Values from experiment

MnAl0.90Fe0.10F5 | lab-measured | magnetic order ferrimagnetic